Fe2O3 (O 1s, oxide O2-, for O) by measurement -> core-level binding energy 529.1 eV
CoO (O 1s, average of database entries, for O) by measurement -> core-level binding energy 529.8 eV
MnO2 (γ, Mn 2p3/2, for Mn) by measurement -> core-level binding energy 642.2 eV
In (3d5/2, foil, for In) by measurement -> core-level binding energy 443.7 eV
Tc (3d5/2, for Tc) by measurement -> core-level binding energy 253.9 eV
K (2p3/2, for K) by measurement -> core-level binding energy 294.4 eV
W (5p1/2, for W) by measurement -> core-level binding energy 45.3 eV
InP (2p, n-type, thiourea/ammonia-treated surface, for P) by measurement -> core-level binding energy 128.8 eV